Experimental results

Researchers measured C (Fd-3m, diamond, relative density, typical value) and found that its density is 3.52 g/cm³.

When KNO2 (298 K) is measured, the density is 1.91 g/cm³.

When Na3PO4(H2O)12 (P-3c1) is measured, the density is 1.62 g/cm³.

When Si3N4 (ceramic, hot-pressed commercial grade, NC 132, 298 K) is measured, the density is 3.25 g/cm³.

Researchers measured HfB2 and found that its density is 11.19 g/cm³.

Researchers measured ZrO2 (298 K) and found that its density is 5.7 g/cm³.

When Li (4 K) is measured, the density is 0.547 g/cm³.

Researchers measured CaHAsO4(H2O) (Pbcn, haidingerite) and found that its density is 2.971 g/cm³.